Values from experiment

[experimental] InAs (lattice part, doped to Seebeck 200 uV/K, 298 K): thermal conductivity = 30 W/(m K)
[experimental] B (100 K): thermal conductivity = 189.9 W/(m K)
[experimental] As (α, 298 K): thermal conductivity = 50.2 W/(m K)
[experimental] GaP (undoped, 298 K): thermal conductivity = 110 W/(m K)